Reported measurements

Al2O3 (polycrystal, 100 K) by measurement -> thermal conductivity 133 W/(m K)
Nb (superconducting state, typical, depends on purity, 1 K) by measurement -> thermal conductivity 6 W/(m K)